- LiNO2(H2O) (monoclinic): unit cell (measured) a = 3.31 Å, b = 14.1 Å, c = 6.36 Å
- Bi12TiO20 (sillenite): unit cell (measured) a = 10.174 Å
- Bi0.5Sb0.5: unit cell (measured) c = 11.54 Å
- Pr2Al0.5Si2.5O3.5N3.5 (tetragonal): unit cell (measured) a = 7.783 Å, c = 5.086 Å
- FeS (mackinawite): unit cell (measured) a = 3.68 Å, c = 5.04 Å
- YbAl3 (Pm-3m, AuCu3 type): unit cell (measured) a = 4.2 Å
- CuTeO3(H2O)2 (teineite, synthetic): unit cell (measured) a = 6.634 Å, b = 9.597 Å, c = 7.428 Å
- Sr2SnS3F2 (orthorhombic): unit cell (measured) a = 5.936 Å, b = 18.842 Å, c = 5.949 Å
- CoGeMn0.98 (P63/mmc, hexagonal Ni2In type, 343 K): unit cell (measured) a = 4.087 Å, c = 5.316 Å
- LiFeAs (P4/nmm): unit cell (measured) a = 3.76 Å
- Rb2CsC60 (Fm-3m, fcc, cryolite structure): unit cell (measured) a = 14.493 Å
- Ca14GaAs11 (tetragonal, 130 K): unit cell (measured) a = 15.62 Å, c = 21.138 Å
- PtBi2 (pararammelsbergite, 298 K): unit cell (measured) a = 6.732 Å, b = 6.794 Å, c = 13.346 Å
- BaSO4 (barite): unit cell (measured) a = 8.884 Å, b = 5.457 Å, c = 7.157 Å
- Cu2CdGeS4 (wurtz-stannite, 300 K): unit cell (measured) a = 7.704 Å, b = 6.555 Å, c = 6.303 Å
- La9.33Si5.8Ti0.2O26 (powder, apatite): unit cell (measured) a = 9.693 Å, c = 7.192 Å